Measured properties

As measured, Cu4GeS4 is found to have a monoclinic angle β of 100.9 °.